## Ni
Lab-measured results
Vickers hardness: 164 kgf/mm²

## NiFe2O4 (Fd-3m, spinel, natural trevorite, 50 g load)
Lab-measured results
Vickers hardness: 937 kgf/mm²

## Ca5(PO4)3F (apatite)
Lab-measured results
Vickers hardness: 540 kgf/mm²

## Mg2Si
Lab-measured results
Vickers hardness: 460 kgf/mm²

## Tb (P63/mmc, (10-10) face, alpha, hcp)
Lab-measured results
Vickers hardness: 30 kgf/mm²

## NbB2
Lab-measured results
Vickers hardness: 2548 kgf/mm²

## Fe3O4 (magnetite, 100 g load, mean value, natural mineral)
Lab-measured results
Vickers hardness: 560 kgf/mm²

## SiO2 (quartz, mean for loads of 385 g and above, grains in granite, 0.25 um polish)
Lab-measured results
Vickers hardness: 1075 kgf/mm²